## TbFeO3 (Pnma, total of two non-collinear modes, for Tb, 1.5 K)
Measured results
ordered moment: 8.6 μB

## DySb (Fm-3m, for Dy, 5.8 K)
Measured results
ordered moment: 9.4 μB

## TbAu2Si2 (powder, for Tb, along [110])
Measured results
ordered moment: 8.7 μB

## La2CuO4 (sample with Neel temperature 300 K, for Cu)
Measured results
ordered moment: 0.6 μB

## Fe1.77Ge (hexagonal, Fe II site, for Fe)
Measured results
ordered moment: 1.1 μB

## NdBa2Cu2NbO8 (powder, saturation moment, for Nd, along c)
Measured results
ordered moment: 0.74 μB

## ErOOH (P21/m, for Er, 1.6 K)
Measured results
ordered moment: 7.1 μB

## DyFe3(BO3)4 (P3121, powder, for Fe, 3 K)
Measured results
ordered moment: 4.5 μB

## PrB6 (Pm-3m, CaB6 type, antiferromagnetic state, for Pr)
Measured results
ordered moment: 1.8 μB

## Gd2Mo2O7 (Fd-3m, pyrochlore, saturation value, for Mo)
Measured results
ordered moment: 1 μB

## YFe10V2 (I4/mmm, ThMn12 type, 8j site, for Fe, 298 K)
Measured results
ordered moment: 1.7 μB

## Lu2Fe14B (16k1 site, for Fe, 77 K)
Measured results
ordered moment: 2.8 μB

## UPt3 (small-moment antiferromagnetism, for U, along a*)
Measured results
ordered moment: 0.02 μB

## NdRh4B4 (maximum ordered moment, modulated structure below 1.0 K, for Nd, along [001])
Measured results
ordered moment: 3.4 μB

## USb (Fm-3m, rock-salt, for U)
Measured results
ordered moment: 2.8 μB

## Fe2.25Mn0.75Si (A and C sites, approximate, for Fe)
Measured results
ordered moment: 0.4 μB